compound, source, melting point [°C]
Na2PO3F (approximate), lab-measured, 625
CrB2, lab-measured, 2200
Pb2Ni3Se2 (incongruent), lab-measured, 700
Fe2Si, lab-measured, 1220
Pr6O11, lab-measured, 2040
Pt0.678Rh0.322 (20 wt% Rh), lab-measured, 1900
Eu2O3, lab-measured, 2240
"BaBr2 (Pnma, C23)", lab-measured, 847
YBr3, lab-measured, 905
"BeO (ceramic, ceramic of density 2.8 g/cm3)", lab-measured, 2570
Mg2SiO4 (forsterite), lab-measured, 1910
"Ca2AlFeO5 (Pnma, brownmillerite)", lab-measured, 1410
GaSb (zincblende), lab-measured, 712
"NaI (Fm-3m, rock-salt)", lab-measured, 661
Rh, lab-measured, 1960
PSFBr2, lab-measured, -75